composition & method & thermal conductivity [W/(cm K)] \\
\hline
KH2AsO4 (tetragonal, along c, 195.9 K) & experiment & 0.018 \\